Experimental results

formula, source, refractive index
"(NH4)2Mn(SO4)2(H2O)6 (at 589.3 nm, middle principal value, 298 K)", experimental, 1.5